{"formula": "K3Mn2F7 (I4/mmm, powder, Sr3Ti2O7 type)", "source": "measured", "unit cell": "a = 4.19 Å"}
{"formula": "Ce5.3Co3Pu1.7 (cubic cell, approximate composition, Ce-rich limit)", "source": "measured", "unit cell": "a = 13.49 Å"}
{"formula": "CsNdP4O12 (cubic)", "source": "measured", "unit cell": "a = 15.1 Å"}
{"formula": "Al20Li20Mg10Sc20Ti30 (powder, fcc, as-milled, nanocrystalline, 12 nm grains)", "source": "measured", "unit cell": "a = 4.323 Å"}
{"formula": "LiFe5O8 (P4332)", "source": "measured", "unit cell": "a = 8.331 Å"}
{"formula": "LaNiAl11O19 (P63/mmc, magnetoplumbite-type)", "source": "measured", "unit cell": "a = 5.57 Å, c = 22.01 Å"}
{"formula": "LiMgN (F-43m, MgAgAs type)", "source": "measured", "unit cell": "a = 4.995 Å"}
{"formula": "Tl2CrF5(H2O) (Fm-3m, K2PtCl6 type)", "source": "measured", "unit cell": "a = 8.41 Å"}
{"formula": "RbZr2(PO4)3 (hexagonal axes)", "source": "measured", "unit cell": "a = 8.66 Å, c = 24.38 Å"}
{"formula": "Rb2NaCrCl6 (cubic)", "source": "measured", "unit cell": "a = 10.1 Å"}
{"formula": "CaTiO3 (perovskite)", "source": "measured", "unit cell": "a = 5.447 Å, b = 7.654 Å, c = 5.388 Å"}
{"formula": "CuYb3.33Pb1.5Se7 (monoclinic)", "source": "measured", "unit cell": "a = 13.425 Å, b = 4.044 Å, c = 12.484 Å"}
{"formula": "Y2BaCuO5 (orthorhombic)", "source": "measured", "unit cell": "a = 7.132 Å, b = 12.181 Å"}
{"formula": "NaNH4PO3F(H2O)", "source": "measured", "unit cell": "a = 6.051 Å, b = 9.017 Å, c = 4.94 Å"}
{"formula": "Nd2O2S (hexagonal)", "source": "measured", "unit cell": "a = 3.946 Å, c = 6.79 Å"}
{"formula": "Mn2O3 (cubic)", "source": "measured", "unit cell": "a = 9.42 Å"}
{"formula": "MoC (γ', hexagonal, possibly oxygen-stabilised)", "source": "measured", "unit cell": "a = 2.932 Å"}
{"formula": "Zr (α, hcp)", "source": "measured", "unit cell": "a = 3.23 Å"}
{"formula": "Ba8In6O17 (I4/mmm)", "source": "measured", "unit cell": "a = 4.173 Å, c = 30.487 Å"}
{"formula": "MgNb2O6 (columbite)", "source": "measured", "unit cell": "a = 14.188 Å, b = 5.7 Å, c = 5.033 Å"}
{"formula": "Ca2LaRuO6 (powder, triclinic distorted perovskite)", "source": "measured", "unit cell": "a = 5.618 Å, b = 5.835 Å, c = 8.067 Å"}
{"formula": "NaFeGe2O6 (pyroxene, aegirine type)", "source": "measured", "unit cell": "a = 10.01 Å, b = 8.94 Å, c = 5.52 Å"}
{"formula": "LaNi4Cu (polycrystal)", "source": "measured", "unit cell": "a = 5.033 Å, c = 4.007 Å"}
{"formula": "K2Re2Cl8(H2O)2 (triclinic cell)", "source": "measured", "unit cell": "a = 6.75 Å, b = 7.86 Å, c = 7.61 Å"}